| composition | superconducting temperature [K], lab-measured |
|---|---|
| Os (P63/mmc, hcp) | 0.71 |
| Ho1.2Mo6S8 (upper end (onset) of transition range, zero pressure) | 2.1 |
| Hg (solid, isotopic mass 203.4 u) | 4.1 |
| Ti40Nb10V50 (polycrystal, annealed 1000 C, cold rolled 15:1) | 5.3 |
| Bi2Sr2CaCu2O8 (Bi2212, carrier overdoped, oxygen annealed, Pb-free) | 79 |
| Pd1.1Te (P63/mmc, B8_1) | 4.1 |
| Ca3Ge13Rh4 (Pr3Rh2Sn13 type, cP40) | 2.1 |
| Mo0.7Re0.3 (bcc) | 11 |
| K3Ba3C60 (Im-3, bcc) | 5.4 |
| Re3B (Re3B type) | 4.7 |
| V (zero field) | 5.3 |
| Ga (film, thin film formed below about 10 K) | 8.4 |
| LaNiC2 (Amm2, CeNiC2 type) | 2.8 |
| YBa2Cu3O7 (film, c-axis film on 30 nm CeO2 buffered YSZ) | 91 |
| TlBa2Ca3Cu4O11 (approximate value) | 108 |
| Nb2.95Ge (Pm-3n, film, A15, transition midpoint, CVD film) | 19 |
| C60Rb2Cs (fcc) | 32 |
| Nb0.77Zr0.23 | 11 |
| LaFe4P12 (LaFe4P12 type) | 4 |
| Bi2Sr2Ca2Cu3O10 (2223, expected for fully oxygenated phase) | 110 |
| AgTh2 | 2.3 |
| LaIrSi3 (I4mm, BaNiSn3 type) | 0.9 |
| HgBa2CuO4.08 (powder, Hg-1201, optimally doped) | 96 |
| LuRu2 (P63/mmc, C14) | 0.9 |
| Mo6I2S6 (approximate value) | 14 |
| TaNb2HfZrTi (bcc, spark plasma sintered) | 7.8 |
| Pb0.13In0.87 (α1, 79 wt.% In, variable-composition sample) | 4.7 |
| Nb0.974O0.026 (oxygen dissolved in Nb wire) | 7 |
| YPtBi (F-43m, half-Heusler) | 0.77 |
| Rb0.2WO3 (hexagonal) | 4.3 |
| Re (close-packed hexagonal) | 1.7 |
| Tl2Ba2CaCu2O8 (polycrystal, nominal composition, Tl- and O-deficient, as-quenched from sealed gold tube) | 94 |